Experimental results

| compound | longitudinal speed of sound [km/s], experimental |
|---|---|
| InAs | 4.3 |
| Zr0.97Y0.06O2.03 (ceramic, tetragonal, under 0.6% voids) | 7.1 |
| Sn (solid, probably near melting point) | 3.5 |
| MgFeSiO4 (Pnma, polycrystal, olivine structure, bulk density 3.732 g/cm3) | 7.5 |
| Mg2SiO4 (Fd-3m, ringwoodite, 298 K) | 9.9 |
| Fe3O4 (Fd-3m, magnetite) | 7.4 |